formula, source, superconducting temperature [K]
Tc0.9799Fe0.0201 (hcp), measured, 6.2
"Cu0.05ZrTe3 (Cu-intercalated, bulk superconductivity)", measured, 3.8
"Re6Zr (I-43m, A12)", measured, 7.4
YBa2Cu3O6.7, measured, 63